Measured properties

Sb2Se3 (film, from valence band offset and separately derived band gaps, with CdS, Sb2Se3's edge is higher) was studied experimentally, and its size of the conduction band offset equals 0.01 eV. As measured, SiO2 (film, MBE film, with GaN, SiO2's edge is higher) is found to have a size of the conduction band offset of 3.6 eV. Al2O3 ((001) face, face is that of the Si substrate, with Si) was studied experimentally, and its size of the conduction band offset equals 2.78 eV. As measured, Si (electron tunnelling barrier, Si to thermal gate oxide, approximate, with SiO2, SiO2's edge is higher) is found to have a size of the conduction band offset of 3.1 eV.